Measured properties

By experiment, one obtains for La (3d3/2, for La) a core-level binding energy of 853 eV. Measurements on Pd (4s1/2, for Pd) yield a core-level binding energy of 86 eV. Measurements on S2Cl2 (2p, solid state, for S) yield a core-level binding energy of 163.7 eV. Measurements on Au (4f7/2, relative to Fermi level, calibration reference, for Au) yield a core-level binding energy of 83.9 eV. Measurements on SnO2 (P42/mnm, film, rutile, 3d5/2, hydrothermal nanosheet film, for Sn) yield a core-level binding energy of 487.11 eV. Measurements on C (amorphous, film, ta-C, 1s, peak centre, doped with 6.04 at% B, for C) yield a core-level binding energy of 284.5 eV. By experiment, one obtains for Ni(OH)2 (film, 2p1/2, in passive film on Ni superalloy, for Ni) a core-level binding energy of 873.7 eV. By experiment, one obtains for SnF2 (Sn 3d5/2, referenced to Au 4f5/2 at 87.0 eV, for Sn) a core-level binding energy of 486.4 eV. By experiment, one obtains for FeS2 (Pa-3, powder, pyrite, higher-energy S component, line not stated; surface oxidised in Na2CO3 solution, for S) a core-level binding energy of 163.47 eV. By experiment, one obtains for SiO2 (amorphous, film, 3d, As-implanted oxide, annealed in O2 at 1100 C, for As) a core-level binding energy of 45.2 eV. Measurements on K2Pd(CN)6 (1s, for C) yield a core-level binding energy of 287.3 eV. By experiment, one obtains for SiO2 (amorphous, film, Si 2p3/2, 5 nm thermal oxide on Si(100), annealed in H2, for Si) a core-level binding energy of 103.9 eV. By experiment, one obtains for Cs7O (1s, for O) a core-level binding energy of 531 eV. By experiment, one obtains for Ir (4s, for Ir) a core-level binding energy of 690 eV. Measurements on CeCuAs2 (P4/nmm, ZrCuSi2 type, 2p1/2, for Cu, 45 K) yield a core-level binding energy of 952.8 eV. Measurements on Hf (3d5/2, for Hf) yield a core-level binding energy of 1662 eV.